Reported measurements

By experiment, one obtains for TiC (given as specific gravity) a density of 4.9 g/cm³.
By experiment, one obtains for Fe5HO8(H2O)4 (ferrihydrite) a density of 3.96 g/cm³.
Measurements on Na0.6Ca0.4Al1.4Si2.6O8 (plagioclase (andesine)) yield a density of 2.67 g/cm³.
By experiment, one obtains for Mo2C (hexagonal L'3) a density of 9.2 g/cm³.
By experiment, one obtains for OsO2 (brown form, 294.55 K) a density of 11.37 g/cm³.
Measurements on SmH2 yield a density of 6.52 g/cm³.
Measurements on PaBr4 (298 K) yield a density of 5.9 g/cm³.
Measurements on SiO2 (amorphous, pressure-compacted to 2.44 g/cm3, then annealed at 700 C) yield a density of 2.27 g/cm³.
By experiment, one obtains for MnFe2O4 (spinel) a density of 4.87 g/cm³.
Measurements on C (diamond, natural) yield a density of 3.5 g/cm³.
Measurements on Ca2V6O17(H2O)11 (pascoite) yield a density of 2.457 g/cm³.
By experiment, one obtains for PuSi2 a density of 9.08 g/cm³.
By experiment, one obtains for Ba2DyZrO5.5 (Fm-3m) a density of 6.92 g/cm³.
By experiment, one obtains for SiO2 (amorphous, vitreous silica, 273 K) a density of 2.1957 g/cm³.
Measurements on MoB2 yield a density of 7.87 g/cm³.
Measurements on LiN3 (298 K) yield a density of 1.83 g/cm³.
By experiment, one obtains for AgCl (Fm-3m, rock salt, X-ray, 293 K) a density of 5.589 g/cm³.
By experiment, one obtains for AlN (P63mc, ceramic, wurtzite, sintered body, apparent density equal to X-ray density within error) a density of 3.26 g/cm³.
Measurements on W (polycrystal, drawn wire, 0.15 mm diameter) yield a density of 19.22 g/cm³.
Measurements on MnCO3 (rhodochrosite, printed as specific gravity of mineral) yield a density of 3.7 g/cm³.
By experiment, one obtains for KAl3Si3O10(OH)2 (muscovite) a density of 2.831 g/cm³.
By experiment, one obtains for CaBr2(H2O)6 a density of 2.295 g/cm³.
By experiment, one obtains for Na2CO3 (monoclinic, 293 K) a density of 2.533 g/cm³.
By experiment, one obtains for KCl (cubic, 160 K) a density of 2.0133 g/cm³.
By experiment, one obtains for Mg (99+% purity) a density of 1.74 g/cm³.
By experiment, one obtains for CaAl2Si4O12(H2O)6 (chabazite) a density of 2.08 g/cm³.
By experiment, one obtains for TiOSO4 (Pmn21, orthorhombic) a density of 2.96 g/cm³.
By experiment, one obtains for AgBi3S5 (calculated from measured unit cell) a density of 6.72 g/cm³.
Measurements on InAs2Te4 (hexagonal) yield a density of 6.38 g/cm³.
Measurements on HgTe yield a density of 8.17 g/cm³.
Measurements on Gd2Si2O7 yield a density of 5.34 g/cm³.
Measurements on Fe2Al4Si5O18 (P6/mcc, Fe-indialite (beryl type), 298 K) yield a density of 2.753 g/cm³.